Values from experiment

| formula | activation energy of diffusion [kJ/mol], measured |
|---|---|
| Fe0.247Ni0.753 (polycrystal, for Fe, 1258 to 1578 K) | 309.9 |
| Ta (bcc, for H) | 14.5 |
| Ag0.5Au0.5 (for Au, 903 to 1283 K) | 189.6 |
| ZnO (for Cu, 1373 to 1523 K) | 460.6 |
| Cu (for H) | 38.9 |
| Cu (for T, 800 to 1100 K) | 39.2 |
| TiAl (P4/mmm, gamma, L1_0, for Ti, along c) | 371 |
| Be (chemical diffusion, dilute solute, for Fe, 1073 to 1373 K) | 226.1 |
| Al (for H) | 40.95 |
| Co (ε, 5 atm hydrogen, for H) | 57.8 |
| Fe (for Co, 1073 to 1172 K) | 234 |
| Al (fcc, for Cu) | 133.9 |